When CeSF (P4/nmm, powder, PbFCl type) is measured, the unit cell is a = 4 Å.
Researchers measured HgTlTe2 (tetragonal) and found that its unit cell is a = 8.63 Å, c = 7.29 Å.
Researchers measured Dy3Ni13B2 (P6/mmm, 298 K) and found that its unit cell is a = 4.92 Å.
Researchers measured La2O2SO4 (orthorhombic) and found that its unit cell is a = 4.29 Å.
Researchers measured SnI4 (Pa-3, cubic) and found that its unit cell is a = 12.26 Å.
When YBa2Cu3O7 (orthorhombic, oxygen content approximate, 7±ε) is measured, the unit cell is a = 3.82 Å, b = 3.89 Å, c = 11.68 Å.
Researchers measured Mg1.8Si (P63, β′, needle precipitate in Al alloy) and found that its unit cell is a = 7.15 Å, c = 4.05 Å.
Researchers measured Pd2As (α) and found that its unit cell is a = 9.24 Å, b = 8.47 Å, c = 10.45 Å.
Researchers measured AgYbS2 (I41md, tetragonal) and found that its unit cell is a = 7.57 Å, c = 11.8 Å.
Researchers measured Tl8Pb4Sb21As19S68 (natural, triclinic) and found that its unit cell is a = 16.32 Å, b = 42.64 Å, c = 8.54 Å.
When RuNb (P4/mmm, β' martensite, tetragonal, intermediate-temperature phase) is measured, the unit cell is c = 3.33 Å.
Researchers measured UO3 (P-3m1, α) and found that its unit cell is a = 3.97 Å, c = 4.17 Å.
Researchers measured Au (Fm-3m, fcc, printed as angstrom, probably old kX scale, 293 K) and found that its unit cell is a = 4.07 Å.
When Bi0.5Pb0.5Mn0.5Ti0.5O3 (cubic perovskite, 298 K) is measured, the unit cell is a = 3.97 Å.
Researchers measured La2(SO4)3 (orthorhombic) and found that its unit cell is a = 9.86 Å, b = 9.81 Å, c = 17.4 Å.
When Mn0.975NiGe (orthorhombic ordered Co2P type, 298 K) is measured, the unit cell is a = 6.03 Å, b = 3.76 Å, c = 7.07 Å.
When Ce2(MoO4)3 (La2(MoO4)3 type) is measured, the unit cell is a = 5.34 Å, c = 11.8 Å.
Researchers measured NaBH4 (face-centred cubic) and found that its unit cell is a = 6.15 Å.
Researchers measured Ba2Nb15O32 (R-3) and found that its unit cell is a = 7.78 Å, c = 35.52 Å.
Researchers measured Rb2MnCl4 (I4/mmm, K2NiF4 type) and found that its unit cell is a = 5.05 Å, c = 16.14 Å.
When NaMnF3 (powder, distorted perovskite) is measured, the unit cell is a = 5.75 Å.
When PuSe1.99 (pseudo-tetragonal) is measured, the unit cell is a = 4.13 Å, c = 8.34 Å.
When Ni5(OH)8OOH (double-layer, similar to C19) is measured, the unit cell is a = 3.07 Å, c = 23.2 Å.
Researchers measured ZrO2 (Fm-3m, fluorite) and found that its unit cell is a = 5.1 Å.
When TmTiO3 (orthorhombic perovskite) is measured, the unit cell is a = 5.31 Å, b = 5.65 Å, c = 7.61 Å.
When ErBa2Cu3O7 (ceramic, unirradiated) is measured, the unit cell is a = 3.81 Å, b = 3.87 Å, c = 11.62 Å.
Researchers measured Ag7GeSe5I (cubic) and found that its unit cell is a = 10.99 Å.
When In7Pt3 (Im-3m, Ir3Ge7 type) is measured, the unit cell is a = 9.43 Å.
When Al6BeC5 (hexagonal) is measured, the unit cell is a = 3.32 Å, c = 16.4 Å.
When TmGaZn3O6 (R-3m, (1,3)-type) is measured, the unit cell is a = 3.36 Å, c = 40.7 Å.
When Mg is measured, the unit cell is a = 3.21 Å.
Researchers measured Nd (Im-3m, β (bcc), 1141 to 1297 K) and found that its unit cell is a = 4.13 Å.